Q: What standard entropy has been measured for Ni0.2Zn0.8Fe2O4?
A: 154.4 J/(mol K).

Q: What standard entropy has been measured for Ag2S (298 K)?
A: 143.6 J/(mol K).